Laboratory data

According to lab measurements, GaAs (F-43m, zincblende, donor, for Ge) has a defect level below the conduction band of 0.00608 eV.
According to lab measurements, C (diamond, donor, substitutional, reconstructed with one C neighbour, for N) has a defect level below the conduction band of 1.7 eV.
In the laboratory, GaN (carbon-related deep level, for C) shows a defect level below the conduction band of 3 eV.
In the laboratory, Ge (donor, for As) shows a defect level below the conduction band of 0.013 eV.
In the laboratory, SiC (P63mc, 4H, tentative assignment, n-type, irradiated, for divacancy) shows a defect level below the conduction band of 0.96 eV.
According to lab measurements, Si (single negative charge state, n-type, neutron-irradiated, for donor-vacancy complex) has a defect level below the conduction band of 0.4 eV.
In the laboratory, SiC (P63mc, film, 4H, Z1/2 centre, n-type epitaxial layer, for C vacancy) shows a defect level below the conduction band of 0.67 eV.
In the laboratory, Si (shallow donor, ground state, for P) shows a defect level below the conduction band of 0.045 eV.
In the laboratory, Si (for vacancy-oxygen complex) shows a defect level below the conduction band of 0.16 eV.
According to lab measurements, SiC (P63mc, film, 4H, donor, EH6/7 centre, for C vacancy) has a defect level below the conduction band of 1.55 eV.
In the laboratory, C (Fd-3m, diamond, deep donor, isolated substitutional, for N) shows a defect level below the conduction band of 1.7 eV.
According to lab measurements, GaP (donor, P site, for Se) has a defect level below the conduction band of 0.102 eV.
According to lab measurements, Si (acceptor, substitutional, for Co) has a defect level below the conduction band of 0.41 eV.
In the laboratory, GaN (assignment probable, for Mg-H complex) shows a defect level below the conduction band of 0.597 eV.
According to lab measurements, C (Fd-3m, diamond, donor, approximate, (111) surfaces, for P) has a defect level below the conduction band of 0.6 eV.
According to lab measurements, Ge (shallow donor, for Li) has a defect level below the conduction band of 0.01 eV.